{"formula": "Fe (generally measured just below melting point)", "source": "lab-measured", "mean surface energy [J/m²]": 2.1}
{"formula": "Cu (derived from grain boundary energy of lead-saturated copper)", "source": "lab-measured", "mean surface energy [J/m²]": 1.8}
{"formula": "Cu (in He or H2, 1173 K)", "source": "lab-measured", "mean surface energy [J/m²]": 1.6}
{"formula": "UO2", "source": "lab-measured", "mean surface energy [J/m²]": 0.85}
{"formula": "Fe (approximate value)", "source": "lab-measured", "mean surface energy [J/m²]": 1.8}
{"formula": "Cu (polycrystal, surface free energy, wire in vacuum, 1220 to 1320 K)", "source": "lab-measured", "mean surface energy [J/m²]": 1.6}
{"formula": "NaCl (NaCl structure, surface enthalpy)", "source": "lab-measured", "mean surface energy [J/m²]": 0.28}
{"formula": "W (in equilibrium with own vapor, 2000 K)", "source": "lab-measured", "mean surface energy [J/m²]": 2.9}
{"formula": "AlOOH (boehmite)", "source": "lab-measured", "mean surface energy [J/m²]": 0.5}
{"formula": "In", "source": "lab-measured", "mean surface energy [J/m²]": 0.6}
{"formula": "Ag (polycrystal, mean over temperature range, 923 to 1123 K)", "source": "lab-measured", "mean surface energy [J/m²]": 1.1}
{"formula": "Cu (surface tension of solid, 1243 K)", "source": "lab-measured", "mean surface energy [J/m²]": 1.6}